Values from experiment

[experimental] KCuF3 (I4/mcm, tetragonal I4/mcm polymorph, A-type): magnetic order = antiferromagnetic
[experimental] Sr2LuRuO6 (double perovskite, type I): magnetic order = antiferromagnetic